Reported measurements

In the laboratory, Fe (α, for Fe) shows a diffusion prefactor D0 of 2 cm²/s.
According to lab measurements, Ge (Fd-3m, diamond, self-diffusion, for Ge) has a diffusion prefactor D0 of 10.8 cm²/s.
In the laboratory, Pb (starting concentration 1 at% Cd, for Cd, 440 to 525 K) shows a diffusion prefactor D0 of 0.00185 cm²/s.
According to lab measurements, CdTe (for O, 923 to 1173 K) has a diffusion prefactor D0 of 6e-10 cm²/s.
According to lab measurements, Fe (Fm-3m, γ, for Cu, 1558 to 1641 K) has a diffusion prefactor D0 of 2.86 cm²/s.
In the laboratory, PbTe (tracer, Pb-rich crystals, for Te, 833 to 993 K) shows a diffusion prefactor D0 of 6.5e-07 cm²/s.
According to lab measurements, KCl (for K) has a diffusion prefactor D0 of 0.04 cm²/s.
In the laboratory, Fe (α, for Fe) shows a diffusion prefactor D0 of 2.76 cm²/s.
According to lab measurements, SiO2 (amorphous, film, Ga oxide vapour source, for Ga) has a diffusion prefactor D0 of 104000 cm²/s.
According to lab measurements, KCl (for Pb, 500 to 750 K) has a diffusion prefactor D0 of 0.001 cm²/s.
According to lab measurements, Y (α, for Ni, 1290 to 1620 K) has a diffusion prefactor D0 of 0.058 cm²/s.
In the laboratory, Nb (for Mo, 1973 to 2298 K) shows a diffusion prefactor D0 of 0.013 cm²/s.
According to lab measurements, FeS2 (pyrite, natural mineral, Ambasaguas, for Fe) has a diffusion prefactor D0 of 2.5e-12 cm²/s.
In the laboratory, InSb (for Au) shows a diffusion prefactor D0 of 0.0007 cm²/s.
According to lab measurements, Fe (γ, for S, 1473 to 1623 K) has a diffusion prefactor D0 of 2.42 cm²/s.
In the laboratory, Fe (Im-3m, bcc, for Fe, 1067 to 1169 K) shows a diffusion prefactor D0 of 121 cm²/s.